Experimental results

As measured, NbC (Fm-3m, ceramic, NaCl type) is found to have a Vickers hardness of 1960 kgf/mm².
As measured, Ti2ZrVNb (bcc) is found to have a Vickers hardness of 350 kgf/mm².
Cu (polycrystal, annealed wrought high-purity copper, typical value) was studied experimentally, and its Vickers hardness equals 45 kgf/mm².
As measured, Mo is found to have a Vickers hardness of 170 kgf/mm².
As measured, FeAsS ((001) face, arsenopyrite, load 100 gf) is found to have a Vickers hardness of 1080 kgf/mm².
Nb (Im-3m, polycrystal, bcc, commercial sheet, annealed at 1100 C, 293 K) was studied experimentally, and its Vickers hardness equals 94 kgf/mm².
As measured, Cu6As4S9 (P1, sinnerite) is found to have a Vickers hardness of 373 kgf/mm².
As measured, U3Si2 (P4/mbm, β, D5a, U3Si2 type) is found to have a Vickers hardness of 796 kgf/mm².